Laboratory data

formula & method & zone-centre TO phonon [meV] \\
\hline
AlP (F-43m, zincblende) & experiment & 54.5 \\
GaP (F-43m, zincblende, 4 K) & experiment & 45.33 \\
ZnTe (zincblende, 4 K) & experiment & 22 \\
SnTe (Fm-3m, rock-salt, 4 K) & experiment & 3.2 \\
Ga0.84In0.16Sb (polycrystal, 300 K) & experiment & 27.8 \\
AlN (P63mc, wurtzite) & experiment & 82.7 \\
CdSe (wurtzite, 4 K) & experiment & 20.5 \\
GaP (O-doped, low temperature) & experiment & 44.8 \\
CdS (P63mc, wurtzite, 298 K) & experiment & 29 \\
PbTe & experiment & 3.9 \\
AlN (E1) & experiment & 83 \\
PbS (Fm-3m, rock-salt, 4 K) & experiment & 8.1 \\
GaAs0.25Sb0.75 (film, 77 K) & experiment & 31 \\
Ga0.27In0.73P0.40As0.60 (F-43m, zincblende, TO1, upper of two TO modes) & experiment & 40 \\
BN (F-43m, zincblende, 300 K) & experiment & 132 \\
InP (F-43m, zincblende) & experiment & 37.6 \\
GaP & experiment & 45.1 \\
GaN (P63mc, wurtzite, A1 (TO parallel)) & experiment & 66.1 \\